Experimental results

When ZrN (Fm-3m, rock salt) is measured, the Vickers or Knoop hardness is 15 GPa. Researchers measured Cr3C2 (Pnma, Cr3C2 type) and found that its Vickers or Knoop hardness is 26 GPa.